- Si (donor-acceptor level of dislocation dangling bonds, plastically deformed p-type, for dislocation): defect level above the valence band (experimental) 0.42 eV
- GaAs (acceptor, for Ni, 200 to 300 K): defect level above the valence band (experimental) 0.38 eV
- Si (substitutional, deep level, for Co): defect level above the valence band (experimental) 0.23 eV
- Si (diamond, acceptor, for In): defect level above the valence band (experimental) 0.16 eV
- GaAs (deep acceptor, Ga site, for Fe): defect level above the valence band (experimental) 0.52 eV
- C (diamond, acceptor, substitutional, activation energy, for B): defect level above the valence band (experimental) 0.37 eV
- Si (double acceptor, first ionisation level, for Zn): defect level above the valence band (experimental) 0.31 eV
- InP (acceptor, Fe3+/Fe2+, for Fe): defect level above the valence band (experimental) 0.785 eV